What is the band gap of LiBiO3? It is around 1.63 eV.

The band gap is 3.6 eV in SrIn2O4, against 2.05 eV in Bi2CrO6.

The band gap in Ta2O5 amounts to about 4.0 eV.

The accepted value for the band gap of UO3 is about 2.3 eV.

K4Nb6O17 (E_g = 3.3 eV) is a wide-gap material.